Laboratory data

composition	Pockels coefficient (measured) [pm/V]
KH2PO4 (r63)	9.5
BaTiO3 (at 546 nm, tetragonal, rc, unclamped)	108
BaTiO3 (at 632 nm, r42)	820
GaAs (at 3390 nm, r14, clamped)	1.5
ZnSe (at 10600 nm, r41)	2.2
Bi12TiO20	5.7
LiNbO3 (at 633 nm, r22, unclamped, absolute value, congruent, undoped, 298 K)	6.4
LiTaO3 (at 633 nm, trigonal 3m, r13, clamped)	6.5
NH4H2PO4 (at 633 nm, r41, unclamped, absolute value)	25
Ba2NaNb5O15 (point group mm2, r23, clamped)	8
LiTaO3 (trigonal, r51, congruent)	20
CdTe (F-43m, at 1000 nm, zincblende, r41)	4.5